Laboratory data

Researchers measured LaNi5 (CaCu5 type) and found that its formation enthalpy is -159 kJ/mol.
Researchers measured AgI (298 K) and found that its formation enthalpy is -64 kJ/mol.
Researchers measured MoN and found that its formation enthalpy is -70 kJ/mol.
When Ca3B2O6 (298 K) is measured, the formation enthalpy is -3420 kJ/mol.
When AgNO3 (298 K) is measured, the formation enthalpy is -124 kJ/mol.
When BaCO3 (298 K) is measured, the formation enthalpy is -1210 kJ/mol.
When Sc(OH)3 (cubic) is measured, the formation enthalpy is -1380 kJ/mol.
When CsHF2 (298 K) is measured, the formation enthalpy is -924 kJ/mol.
When FeSi2 (β) is measured, the formation enthalpy is -81 kJ/mol.
When SiO2 (low cristobalite, 298.15 K) is measured, the formation enthalpy is -908 kJ/mol.
When Nd2O3 (298 K) is measured, the formation enthalpy is -1810 kJ/mol.
Researchers measured KCN (298 K) and found that its formation enthalpy is -119 kJ/mol.